As measured, YbB6 (Pm-3m, CaB6 type) is found to have a unit cell of a = 4.14 Å.

GdFe1.7Ti0.3 (Fd-3m, powder, MgCu2 type, nominal composition, small minor phases present) was studied experimentally, and its unit cell equals a = 7.45 Å.

As measured, Ag2O (cubic) is found to have a unit cell of a = 4.73 Å.

As measured, WO3 (powder, monoclinic) is found to have a unit cell of a = 7.3 Å, b = 7.52 Å, c = 7.69 Å.

Cs2PtCl6 (Fm-3m, cubic I1_1) was studied experimentally, and its unit cell equals a = 10.21 Å.

BaSnF4 (powder, tetragonal, precipitated and leached in water, crystallites about 14 by 46 nm) was studied experimentally, and its unit cell equals a = 4.34 Å, c = 11.23 Å.

As measured, CoSn1.5Te1.5 (trigonal) is found to have a unit cell of a = 12.91 Å.

As measured, Bi2Sr2CaCu2O8 (Bi-2212, modulation neglected, Amaa setting) is found to have a unit cell of a = 5.39 Å, b = 5.4 Å, c = 30.66 Å.

CsPbBr3 (Pm-3m, cubic perovskite) was studied experimentally, and its unit cell equals a = 5.87 Å.

Ce (Fm-3m, α, fcc, low-temperature phase) was studied experimentally, and its unit cell equals a = 4.85 Å.

As measured, GdAl3 (P63/mmc, powder, Ni3Sn type) is found to have a unit cell of a = 6.33 Å, c = 4.6 Å.

CaYb2S4 (orthorhombic) was studied experimentally, and its unit cell equals a = 12.82 Å, b = 12.95 Å, c = 3.83 Å.